Laboratory data

Experiment gives Ba8Ga16Ge30 (type I clathrate, total, approximate, nominal composition, 298 K) a thermal conductivity of 1 W/(m K). Experiment gives Bi2Te2.7Se0.3 (polycrystal, n-type, whole-annealed fibre core, (110) oriented, 300 K) a thermal conductivity of 0.71 W/(m K). Experiments find that Cu (ultra-pure, 273 K) has a thermal conductivity of 398 W/(m K). Experiment gives UN a thermal conductivity of 18 W/(m K). Experiment gives AlSb (300 K) a thermal conductivity of 60 W/(m K). Experiment gives BeO (ceramic, 99.5% beryllia, nominal, 298 K) a thermal conductivity of 230.17 W/(m K). Experiment gives Al (373 K) a thermal conductivity of 226 W/(m K). Experiments find that SiO2 (amorphous, vitreous silica, approximate, 298 to 573 K) has a thermal conductivity of 1.5 W/(m K). Experiments find that SiN1.1 (film, low-stress nitride, microscale samples) has a thermal conductivity of 3.2 W/(m K). Experiment gives VAl6 a thermal conductivity of 24.2 W/(m K). Experiment gives Si (cubic, 300 K) a thermal conductivity of 140 W/(m K). Experiment gives Pt (173 K) a thermal conductivity of 75.93 W/(m K). Experiment gives Mg (293 K) a thermal conductivity of 155 W/(m K). Experiment gives Si3N4 (ceramic, 97% dense, 293 K) a thermal conductivity of 20 W/(m K). Experiment gives Ge (1000 K) a thermal conductivity of 17 W/(m K). Experiment gives Co (163 K) a thermal conductivity of 142 W/(m K). Experiments find that Si3N4 (ceramic) has a thermal conductivity of 21 W/(m K). Experiment gives BeO (single crystal or low-porosity sintered, 1273 K) a thermal conductivity of 20.5 W/(m K). Experiments find that Y (rod specimen, longitudinal, 533 K) has a thermal conductivity of 13.1 W/(m K). Experiment gives BaSO4 (barite, 293 K) a thermal conductivity of 1.31 W/(m K). Experiments find that ThO2 (ceramic, rough guide value, 1773 K) has a thermal conductivity of 2.4 W/(m K). Experiment gives GaN (Fe-doped HVPE bulk, dislocation density 5e5 cm-2) a thermal conductivity of 230 W/(m K). Experiments find that SiO2 (amorphous, fused silica, rounded building-design value) has a thermal conductivity of 1.4 W/(m K). Experiments find that Au (fcc, 273 K) has a thermal conductivity of 317.9 W/(m K).